- Mg10SiBN9 (hexagonal, high-pressure phase, X-ray density): density (measured) 2.84 g/cm³
- Gd3Ga5O12: density (measured) 7.09 g/cm³